BiYWO6
Band-gap energy: 2.71 eV

B12Y
Band-gap energy: 0 eV

YZn
Band-gap energy: 0 eV

YN
Band-gap energy: 1.5 eV

CsHgYSe3
Band-gap energy: 2.54 eV

IrOsY
Band-gap energy: 0 eV